MgAl2O4 (Fd-3m, spinel, 298 to 1073 K) by measurement -> linear thermal expansion coefficient 6.7 10⁻⁶/K
Sn (I41/amd, β, along a) by measurement -> linear thermal expansion coefficient 15.45 10⁻⁶/K
BaZrO3 (mean over a temperature range) by measurement -> linear thermal expansion coefficient 8.5 10⁻⁶/K
Ta (298 K) by measurement -> linear thermal expansion coefficient 6.4 10⁻⁶/K
SiO2 (amorphous, vitreous silica aged at 1400 C, 293 K) by measurement -> linear thermal expansion coefficient 0.4 10⁻⁶/K
Fe0.6368Ni0.3053Co0.0579 (composition converted from wt%, 293 to 373 K) by measurement -> linear thermal expansion coefficient 0.1 10⁻⁶/K
(Mo0.296Nb0.704)5Si3 (I4/mcm, powder, W5Si3 type, along c, 293 to 673 K) by measurement -> linear thermal expansion coefficient 8.7 10⁻⁶/K
Zr0.98Y0.04O2.02 (ZrO2 with 2 mol% Y2O3, 298 to 1073 K) by measurement -> linear thermal expansion coefficient 10.4 10⁻⁶/K
Yb2W3O12 (orthorhombic, along a, 323 to 973 K) by measurement -> linear thermal expansion coefficient -1.43 10⁻⁶/K
Ag (1133.25 K) by measurement -> linear thermal expansion coefficient 30.6 10⁻⁶/K
TiC0.96 (298 to 1273 K) by measurement -> linear thermal expansion coefficient 7.95 10⁻⁶/K
CdS (300 to 343 K) by measurement -> linear thermal expansion coefficient 4.2 10⁻⁶/K
Ga2O3 (β, along [100], 298 K) by measurement -> linear thermal expansion coefficient 0.1 10⁻⁶/K
B4.3C (298 to 1073 K) by measurement -> linear thermal expansion coefficient 4.6 10⁻⁶/K
CsZr2(PO4)3 (NZP type, along a, 296 to 1273 K) by measurement -> linear thermal expansion coefficient 0.29 10⁻⁶/K
Si3N4 (ceramic, sintered with oxide additives) by measurement -> linear thermal expansion coefficient 3.2 10⁻⁶/K
Cu (hard-drawn) by measurement -> linear thermal expansion coefficient 18 10⁻⁶/K
ZnO (hexagonal, along c) by measurement -> linear thermal expansion coefficient 3.7 10⁻⁶/K
Ba0.5Sr0.5Co0.8Fe0.2O3 (perovskite, approximate, oxygen-deficient (3-delta)) by measurement -> linear thermal expansion coefficient 20 10⁻⁶/K
ZnS (473 K) by measurement -> linear thermal expansion coefficient 7.7 10⁻⁶/K
Y3Al5O12 (Nd-doped, about 1e20 per cm3) by measurement -> linear thermal expansion coefficient 6.9 10⁻⁶/K
Mg2SiO4 (forsterite, axis labelled Y, along Y, 293 to 873 K) by measurement -> linear thermal expansion coefficient 12 10⁻⁶/K
ZrSiO4 (I41/amd, ceramic, zircon) by measurement -> linear thermal expansion coefficient 5.5 10⁻⁶/K
ThO2 (293 K) by measurement -> linear thermal expansion coefficient 8.21 10⁻⁶/K